{"formula": "Ge (inferred from common Al2O3 conduction band reference, not a direct heterojunction, with Si, Ge's edge is higher)", "source": "lab-measured", "size of the valence band offset [eV]": 0.4}
{"formula": "SnTe (film, p-Si substrate, thin Te layer at interface, with Si, SnTe's edge is higher, 80 to 180 K)", "source": "lab-measured", "size of the valence band offset [eV]": 0.1}